[experimental] Co2TiAl (Fm-3m, L2_1): Curie-Weiss temperature = 145 K
[experimental] Fe2O3 (hematite): Curie-Weiss temperature = -2000 K
[experimental] NiSO4(H2O)4 (powder, Curie-Weiss fit below 133.4 K, 92 to 133.4 K): Curie-Weiss temperature = -1.9 K
[experimental] CeRhSi3 (I4mm, BaNiSn3 type, Curie-Weiss fit above about 150 K, along c): Curie-Weiss temperature = -160 K
[experimental] Ce3Cu4P4O2 (high-temperature fit): Curie-Weiss temperature = -39 K
[experimental] CoFeF5(H2O)7 (fit 3.5-55 K): Curie-Weiss temperature = -5.2 K
[experimental] HoMnO3 (hexagonal, solid-state reacted sample, Honda-Owen corrected): Curie-Weiss temperature = -23 K
[experimental] HoSb (Fm-3m, NaCl type): Curie-Weiss temperature = -2.5 K